Measured properties

[measured] Fe3(PO4)2(OH)2(H2O)4 (P21/c, whitmoreite, measured specific gravity): density = 2.9 g/cm³
[measured] S (monoclinic (β)): density = 2 g/cm³
[measured] CaO (lime, theoretical, from X-ray diffraction, 298 K): density = 3.3 g/cm³
[measured] K2FeF5 (Pna21, orthorhombic, Pn2_1a): density = 3.2 g/cm³
[measured] Th7Rh3 (P63mc, D10_2): density = 12 g/cm³
[measured] Cu2CdSnS4 (tetragonal, calculated from X-ray cell): density = 4.8 g/cm³
[measured] AgFe2S3 (Cmcm, sternbergite, X-ray density from cell): density = 4.3 g/cm³
[measured] Zr2TlN (P63/mmc, M2AX (211 MAX phase), theoretical density from lattice parameters): density = 9.6 g/cm³
[measured] GaBr3: density = 3.7 g/cm³
[measured] Yb (293 K): density = 7 g/cm³
[measured] PbTe (altaite): density = 8.2 g/cm³
[measured] ThO2 (thorianite): density = 9.8 g/cm³
[measured] Mg3Si2O5(OH)4 (Cm, antigorite, approximate, natural mineral): density = 2.6 g/cm³
[measured] TiSi2: density = 4.1 g/cm³
[measured] Y6FeGe2S14 (hexagonal, calculated from X-ray cell): density = 4.1 g/cm³
[measured] Nb (initial density of shock-compression sample): density = 8.6 g/cm³
[measured] SnSe (273 K): density = 6.2 g/cm³
[measured] Mn2(PO4)(OH) (P21/c, triploidite, from X-ray cell): density = 3.8 g/cm³
[measured] Ni: density = 8.9 g/cm³
[measured] Nd4Br6S3 (C2/c): density = 5.3 g/cm³
[measured] Rb2O3 (273 K): density = 3.5 g/cm³
[measured] Al2O3 (R-3c, corundum, from lattice parameters, 298 K): density = 4 g/cm³
[measured] TiS (hexagonal, theoretical density): density = 4.5 g/cm³
[measured] Nd2Te3: density = 7 g/cm³